Values from experiment

Measurements on Fe3O4 (spinel, 0 K) yield a saturation magnetisation of 0.64 T.
Measurements on Y3Fe5O12 (garnet, 293 K) yield a saturation magnetisation of 0.175 T.
By experiment, one obtains for Ni66Co34 (film, 550 Å thick) a saturation magnetisation of 1 T.
Measurements on Ni (fcc) yield a saturation magnetisation of 0.641 T.
Measurements on Ni0.776Fe0.224 yield a saturation magnetisation of 1.05 T.
By experiment, one obtains for FeNi (L1_0, 298 K) a saturation magnetisation of 1.6 T.
Measurements on Fe3O4 (film, oxidised evaporated iron film, initially annealed at 1100 C) yield a saturation magnetisation of 0.43 T.
By experiment, one obtains for GdCo5 (P6/mmm, CaCu5 type, 4.2 K) a saturation magnetisation of 0.22 T.
By experiment, one obtains for Eu1Er2Ga0.7Fe4.3O12 (garnet, 298 K) a saturation magnetisation of 0.0247 T.
By experiment, one obtains for Fe4N (film, γ', polycrystalline, 58 nm thick, 300 K) a saturation magnetisation of 1.17 T.
Measurements on Ni0.8Cu0.2Fe2O4 (ceramic, commercial ferrite, may contain minor other components) yield a saturation magnetisation of 0.29 T.
Measurements on Y1.95Sm0.10Ca0.95Fe4.05Ge0.95O12 (Ia-3d, film, garnet, nominal composition, LPE film) yield a saturation magnetisation of 0.0175 T.
By experiment, one obtains for Ni0.95Au0.05 (film, fcc, 650 Å thick film, 298 K) a saturation magnetisation of 0.45 T.
Measurements on Fe0.737Si0.164Al0.099 (Sendust, nominal composition) yield a saturation magnetisation of 1.1 T.
Measurements on Mn2Ru0.33Ga (film, L2_1, sputtered film on MgO (001), 300 K) yield a saturation magnetisation of 0.0603 T.
By experiment, one obtains for Fe (commercial-purity iron, 298 K) a saturation magnetisation of 2.155 T.